## PrF3(H2O)0.5 (298 K)
Experimental results
formation enthalpy: -439.4 kcal/mol

## Cr2N (298 K)
Experimental results
formation enthalpy: -27.3 kcal/mol

## HoOCl (298 K)
Experimental results
formation enthalpy: -239.2 kcal/mol

## AlCl3
Experimental results
formation enthalpy: -160.98 kcal/mol

## NaAlH4 (298 K)
Experimental results
formation enthalpy: -27 kcal/mol

## CrCl2 (298 K)
Experimental results
formation enthalpy: -97.3 kcal/mol

## Zr(HPO4)2 (ζ, from sample refluxed in 12 M H3PO4 for 330 h, 298 K)
Experimental results
formation enthalpy: -756.2 kcal/mol

## HgI2 (298 K)
Experimental results
formation enthalpy: -25.3 kcal/mol

## Cd(NO3)2(H2O)2 (298 K)
Experimental results
formation enthalpy: -251.19 kcal/mol

## CuFe2O4 (298 K)
Experimental results
formation enthalpy: -231.35 kcal/mol

## Mg2SiO4 (forsterite)
Experimental results
formation enthalpy: -519.8 kcal/mol

## NiP2 (298 K)
Experimental results
formation enthalpy: -34.115 kcal/mol